Laboratory data

formula, source, cohesive energy [kcal/mol]
"Pd (heat of atomization at 25 C, 298 K)", measured, 94
"Cu (Fm-3m, A1, heat of sublimation at 298 K, 298 K)", measured, 80